[experimental] Co (hcp, bulk, 0 K): saturation magnetisation = 1.76 T
[experimental] Fe3O4 (inverse spinel, 0 K): saturation magnetisation = 0.64 T
[experimental] Ni (Fm-3m, fcc): saturation magnetisation = 0.641 T
[experimental] MgAl0.4Fe1.6O4 (saturation 4piMs of ferrite sample): saturation magnetisation = 0.054 T
[experimental] SrAl0.8Fe11O19 (magnetoplumbite, M-type): saturation magnetisation = 0.243 T
[experimental] Fe38Ni38B24 (amorphous, as-quenched melt-spun ribbon, 298 K): saturation magnetisation = 0.98 T
[experimental] CuFe2O4 (depends on thermal treatment, 298 K): saturation magnetisation = 0.17 T
[experimental] Ni0.36Zn0.64Fe2O4 (ceramic, saturation induction, sintered density 4.9 g/cm3): saturation magnetisation = 0.36 T